Laboratory data

## InSb (F-43m, zincblende, direct, approximate, 77 K)
Experimental results
band gap: 0.23 eV

## RbI (Fm-3m, NaCl structure)
Experimental results
band gap: 6.3 eV

## Na2Ga2SnS6 (α, orthorhombic)
Experimental results
band gap: 2.74 eV

## PbCl2 (Pnma, orthorhombic, from n=1 and n=2 excitons, assumed hydrogenic, exciton series, 5 K)
Experimental results
band gap: 4.86 eV

## AgInSnSe4
Experimental results
band gap: 0.94 eV

## Ga0.64Al0.36As (at direct-indirect crossover composition, electroluminescence, 300 K)
Experimental results
band gap: 1.92 eV

## ZnSe (zincblende, direct, 300 K)
Experimental results
band gap: 2.71 eV

## Nd2Te3 (I-43d, Th3P4 type)
Experimental results
band gap: 0.6 eV

## In2O3
Experimental results
band gap: 2.61 eV

## GaAs (polycrystal, direct, n = 5e16 to 2.5e18 cm-3, photoconductivity, 300 K)
Experimental results
band gap: 1.41 eV

## Sn20.5As22I8 (clathrate-I, face-centred 2x2x2 superstructure, thermal gap from intrinsic conductivity, temperature-dependent conductivity)
Experimental results
band gap: 0.45 eV

## Te (trigonal, 10 K)
Experimental results
band gap: 0.33 eV

## AlAs (zero-temperature limit, 0 K)
Experimental results
band gap: 2.3 eV

## SrS (298 K)
Experimental results
band gap: 4.1 eV

## InN (P63mc, wurtzite, low-temperature data where available)
Experimental results
band gap: 0.69 eV

## CaS (Fm-3m, NaCl structure, indirect, X-Gamma, 2 K)
Experimental results
band gap: 4.43 eV